compound & method & unit cell \\
\hline
Ti0.230Ni0.270Ga0.500 (298 K) & experiment & a = 11.87 Å \\
U0.5Pu0.5Sn3 & experiment & a = 4.618 Å \\
AlSbO4 (P42/mnm, rutile type) & experiment & a = 4.519 Å, c = 2.967 Å \\
Ti3Ga (P63/mmc, D0_19 (Ni3Sn type)) & experiment & c = 4.64 Å \\
Ca2Al2.83Fe0.03Mn0.14Si3O12(OH) (zoisite, natural, 298 K) & experiment & a = 16.199 Å, b = 5.565 Å, c = 10.038 Å \\
WC & experiment & a = 2.906 Å, c = 2.839 Å \\
LiTiSe2 (P-3m1, powder, 1T, nominal Li content) & experiment & a = 3.64 Å, c = 6.45 Å \\
TiC (Fm-3m, NaCl type (B1)) & experiment & a = 4.315 Å \\
CeCo5H2.55 (orthorhombic, distorted CaCu5 type) & experiment & a = 8.726 Å, b = 5.105 Å, c = 8.146 Å \\
ZnMn2O4 (tetragonally distorted spinel, face-centred pseudo-cubic cell, 298 K) & experiment & c = 9.254 Å \\
La2S3 (α) & experiment & c = 15.95 Å \\
MnNb2O6 (columbite) & experiment & a = 14.41 Å \\